Laboratory data

- Au (polycrystal, for Ni): activation energy of diffusion (lab-measured) 46 kcal/mol
- MgAl2O4 (spinel, anhydrous, for O): activation energy of diffusion (lab-measured) 100 kcal/mol
- Fe (0.1-1.0 wt% C, for C, 1023 to 1523 K): activation energy of diffusion (lab-measured) 32 kcal/mol
- Th (β, chemical diffusion, 100-400 ppm C, for C, 1713 to 1953 K): activation energy of diffusion (lab-measured) 27 kcal/mol
- Cu (for Co): activation energy of diffusion (lab-measured) 55 kcal/mol
- Ag (Fm-3m, fcc, for Ag): activation energy of diffusion (lab-measured) 44.1 kcal/mol
- Ti (polycrystal, β, high-activation-energy term of two-exponential fit, for V, 1173 to 1813 K): activation energy of diffusion (lab-measured) 61.5 kcal/mol
- Fe0.764Al0.236 (polycrystal, for Co): activation energy of diffusion (lab-measured) 60 kcal/mol
- Zr0.98Mn0.02 (polycrystal, for Mn, 1173 to 1473 K): activation energy of diffusion (lab-measured) 25 kcal/mol
- Ge (for Cu, 973 to 1173 K): activation energy of diffusion (lab-measured) 4.1 kcal/mol
- PdH0.75 (long-range diffusion, quenched sample, for H, 200 to 250 K): activation energy of diffusion (lab-measured) 5.5 kcal/mol
- Pb (fcc, 0.12 at% Ag, for Ag, 493 to 558 K): activation energy of diffusion (lab-measured) 15.2 kcal/mol